{"formula": "Ca2RuO4 (Ruddlesden-Popper type)", "source": "experimental", "unit cell": "a = 5.394 Å, b = 5.599 Å, c = 11.765 Å"}
{"formula": "SnMn2Te4 (orthorhombic)", "source": "experimental", "unit cell": "c = 6.607 Å"}
{"formula": "Al2.4Si0.6O4.8 (mullite (2:1))", "source": "experimental", "unit cell": "a = 7.57 Å, b = 7.68 Å, c = 2.89 Å"}
{"formula": "SmTaO4 (powder, monoclinic)", "source": "experimental", "unit cell": "a = 5.444 Å, b = 11.115 Å, c = 5.081 Å"}
{"formula": "AlF3(H2O)3 (P4/n, rosenbergite)", "source": "experimental", "unit cell": "a = 7.715 Å, c = 3.648 Å"}
{"formula": "Nd1.11Fe4B4 (rare-earth sublattice subcell of composite structure, 298 K)", "source": "experimental", "unit cell": "c = 3.502 Å"}
{"formula": "Sr2Dy8(SiO4)6O2 (P63/m, apatite)", "source": "experimental", "unit cell": "a = 9.42 Å, c = 6.9 Å"}
{"formula": "Fe (Im-3m, β (paramagnetic bcc), high-temperature phase)", "source": "experimental", "unit cell": "a = 2.9 Å"}
{"formula": "NdVO3 (perovskite, cubic or pseudocubic cell)", "source": "experimental", "unit cell": "a = 3.89 Å"}
{"formula": "RuB2 (orthorhombic)", "source": "experimental", "unit cell": "a = 2.865 Å, b = 4.045 Å"}
{"formula": "Ca5(PO4)3F (P63/m, fluorapatite, natural Durango crystal, minor Na, rare-earth, Cl)", "source": "experimental", "unit cell": "a = 9.391 Å, c = 6.878 Å"}
{"formula": "Eu(OH)2Cl (1s monoclinic)", "source": "experimental", "unit cell": "c = 6.72 Å"}
{"formula": "GdVO4 (I41/amd, zircon)", "source": "experimental", "unit cell": "a = 7.218 Å, c = 6.356 Å"}
{"formula": "Ca4Na6F2(SO4)6 (P63/m, H5_7 type)", "source": "experimental", "unit cell": "a = 9.53 Å"}
{"formula": "YbO (powder, fcc, synthesised at high pressure and quenched, Nelson-Riley extrapolation)", "source": "experimental", "unit cell": "a = 4.877 Å"}
{"formula": "Nb3Ge (Pm-3n, A15, prepared from the melt, probably Ge-deficient)", "source": "experimental", "unit cell": "a = 5.17 Å"}
{"formula": "YBa2Cu3O7 (film, oxygen content 7-x, x not stated; Cu-rich film on MgO)", "source": "experimental", "unit cell": "c = 11.682 Å"}
{"formula": "Cu2Li2P6O18", "source": "experimental", "unit cell": "a = 9.485 Å, b = 9.419 Å, c = 9.379 Å"}
{"formula": "Al2S3 (I41/amd, δ, tetragonal defect spinel type, high-pressure phase)", "source": "experimental", "unit cell": "a = 7.026 Å, c = 29.819 Å"}
{"formula": "ThGeS (powder, tetragonal)", "source": "experimental", "unit cell": "a = 3.941 Å"}
{"formula": "Ta3Be2 (P4/mbm, U3Si2 type)", "source": "experimental", "unit cell": "a = 6.5 Å, c = 3.32 Å"}
{"formula": "Pb3(PO4)2 (high-temperature, hexagonal cell, 473 K)", "source": "experimental", "unit cell": "a = 5.53 Å"}
{"formula": "Pr40O72", "source": "experimental", "unit cell": "a = 6.73 Å, b = 19.39 Å, c = 12.79 Å"}
{"formula": "Hf5Si3 (P63/mcm, D8_8 hexagonal)", "source": "experimental", "unit cell": "a = 7.888 Å, c = 5.557 Å"}
{"formula": "BaGeO3 (low, pseudowollastonite type)", "source": "experimental", "unit cell": "a = 7.64 Å, c = 10.8 Å"}
{"formula": "HgCr2Se4 (Fd-3m, spinel)", "source": "experimental", "unit cell": "a = 10.725 Å"}
{"formula": "MoO3 (film, α, orthorhombic, sputtered, annealed in oxygen at 673 K)", "source": "experimental", "unit cell": "a = 3.96 Å, b = 13.86 Å, c = 3.69 Å"}
{"formula": "Sr4Y6Si6O24(OH)2 (apatite, hydrothermally synthesized)", "source": "experimental", "unit cell": "a = 9.52 Å, c = 6.91 Å"}
{"formula": "CuPbAsS3 (seligmannite)", "source": "experimental", "unit cell": "a = 7.636 Å, b = 8.081 Å, c = 8.747 Å"}
{"formula": "BaSi2O5 (orthorhombic)", "source": "experimental", "unit cell": "a = 4.63 Å"}
{"formula": "Ba8Ga16Sn30 (I-43m, clathrate)", "source": "experimental", "unit cell": "a = 11.595 Å"}
{"formula": "Fe2SiO4 (fayalite, Pbnm setting)", "source": "experimental", "unit cell": "a = 4.83 Å, b = 10.49 Å, c = 6.1 Å"}